Reported measurements

compound	superconducting temperature (experimental) [K]
Re3W (I-43m, α-Mn type (χ phase))	6.45
YBa1.7La0.3Ni0.3Cu2.7O7 (ceramic, orthorhombic, resistive midpoint; nominal oxygen content, 7±δ)	72
YBa2Cu3O7 (ceramic, intragrain, after annealing in 250 bar oxygen, oxygen content 7-delta)	92.3
Hg2Mg	4
Tl0.5Pb0.5Sr2Ca2Cu3O9 (tetragonal)	118
B2LuRu	10
RhTe2	1.52
Mo6Se8 (Chevrel)	6.4
YNi2B2C	15
ErMo6Se8 (R-3, Mo6PbS8 type)	6.2
Nb0.18Re0.82 (I-43m, alpha-Mn type, cI58)	9.7
TlBa2Ca2Cu3O9 (polycrystal, Tl-1223, silver-sheathed tape, before irradiation)	120